Experimental results

| composition | unit cell, experimental |
|---|---|
| Ti2Cs(PO4)3 (R-3c, rhombohedral) | a = 8.31 Å, c = 23.86 Å |
| KH2AsO4 (I-42d) | a = 7.628 Å, c = 7.16 Å |
| Hg3Tl4As8Sb2S20 (vrbaite) | c = 11.23 Å |
| UO2(NH2O)2(H2O)4 (triclinic cell) | a = 6.295 Å, b = 6 Å, c = 5.631 Å |
| CoV3 (Pm-3n, A15) | a = 4.675 Å |
| Au3Cd (α1, tetragonal L1_2, phase below about 400 °C) | a = 4.116 Å, c = 4.131 Å |
| BaAl2O4 (P6322, hexagonal P6_322) | a = 5.221 Å, c = 8.79 Å |
| BaMoO4 (tetragonal) | a = 5.57 Å, c = 12.786 Å |
| Ca3(OH)2(B(OH)4)4 (olshanskyite) | a = 9.991 Å, b = 14.74 Å, c = 7.975 Å |
| PrFe0.75Mo0.25O3 (orthorhombic) | a = 5.488 Å, b = 5.613 Å, c = 7.902 Å |
| NbC0.42 (β (Nb2C type)) | a = 3.121 Å, c = 4.96 Å |
| Np (β, Ad, phase stable 278-540 C) | a = 4.897 Å, c = 3.388 Å |
| Fe2O3 (P4132, γ (maghemite), partially ordered vacancies) | a = 8.35 Å |
| Li5SiAs3 (cubic) | a = 6.05 Å |
| YIrGe2 | a = 4.269 Å, b = 15.979 Å, c = 8.813 Å |
| FeAsO4(H2O)2 (scorodite, Pcab setting) | a = 9.996 Å, b = 10.278 Å, c = 8.937 Å |
| Fe2SiO4 (fayalite) | a = 4.822 Å, b = 10.483 Å, c = 6.095 Å |
| PbGa2S4 (orthorhombic) | b = 20.431 Å |
| Cr (film, α-Mn type, electrodeposited, metastable) | a = 8.718 Å |
| CaAl2Si2O8 (anorthite) | c = 14.3 Å |
| SiC (P63mc, 4H) | a = 3.081 Å, c = 10.085 Å |
| AgGaGe2Se6 (orthorhombic) | b = 23.91 Å |
| LiFePO4 (powder, olivine, Li:Fe 1.00, carbon-containing sample) | a = 10.324 Å, b = 6.004 Å, c = 4.69 Å |
| HNCO (orthorhombic high-temperature form, 148 K) | a = 10.82 Å, b = 5.23 Å, c = 3.57 Å |
| Mg1.06Fe5.94O9 (monoclinic C2/m, Fe7O9 type, 298 K) | a = 9.69 Å, b = 2.894 Å, c = 11.44 Å |
| Ca4Nd6(SiO4)6(OH)2 (P63/m, apatite) | a = 9.56 Å, c = 7 Å |
| Sr (Im-3m, BCC, above 557 C) | a = 4.84 Å |
| NaFe4Sb12 (Im-3, skutterudite) | a = 9.176 Å |
| Sr4La6Si6O24(OH)2 (apatite, hydrothermally synthesized) | a = 9.71 Å, c = 7.23 Å |
| Na (Im-3m, bcc, near the 23 K bcc-hcp transformation) | a = 4.23 Å |
| LaRh3 (P63/mmc, CeNi3 type, low-temperature form) | a = 5.305 Å, c = 17.59 Å |
| CeRu3C (Pm-3m, perovskite (C-filled Cu3Au type)) | a = 4.137 Å |